Values from experiment

W (mean of several measurements) | experimental | work function 4.5 eV
W ((112) face, Richardson plot, extrapolated to 0 K) | experimental | work function 4.65 eV
CdTe (film, (110) face, homoepitaxial film grown by atomic layer epitaxy, about 100 A thick, 298 K) | experimental | work function 5.75 eV
CrB2 (probably effective work function, type uncertain) | experimental | work function 3.36 eV
W ((012) face) | experimental | work function 4.34 eV
Cu | experimental | work function 4.39 eV
Sb | experimental | work function 4.5 eV
Cs | experimental | work function 2.13 eV
Dy2O3 (apparent (Richardson) work function) | experimental | work function 2.1 eV
Ag | experimental | work function 4.55 eV
Pr2O3 (effective thermionic work function at T, 1850 K) | experimental | work function 3.1 eV
Cr (effective work function) | experimental | work function 4.6 eV